Experimental results

## TiN (δ, cubic)
Experimental results
microindentation hardness: 2450 kgf/mm²

## TaS2 (α)
Experimental results
microindentation hardness: 35 kgf/mm²